HPb4Cu4Si4O12(HCO3)4(OH)4Cl (I4/m, at 589 nm, ashburtonite, along c) by measurement -> refractive index 1.8
MnFe2(PO4)2(OH)2(H2O) (at 589 nm, kryzhanovskite, middle principal value) by measurement -> refractive index 1.8
Rb2Mg(SO4)2(H2O)6 (at 431 nm, greatest principal value) by measurement -> refractive index 1.5
Mn (at 588 nm) by measurement -> refractive index 2.2
KI (at 3000 nm) by measurement -> refractive index 1.6
Ca2Cu(UO2)(CO3)4(H2O)6 (P21, at 589 nm, voglite, least principal value) by measurement -> refractive index 1.5
Na (at 580 nm) by measurement -> refractive index 0.044
TiO2 (P42/mnm, at 550 nm, rutile, mean index) by measurement -> refractive index 2.8
S (at 467 nm, α, orthorhombic, least principal value) by measurement -> refractive index 2
Ca2B6O11(H2O)5 (at 589 nm, colemanite, least principal value) by measurement -> refractive index 1.6
LiAlFPO4 (at 589 nm, amblygonite, greatest principal value) by measurement -> refractive index 1.6
Al2F2SiO4 (at 589 nm, least principal value) by measurement -> refractive index 1.6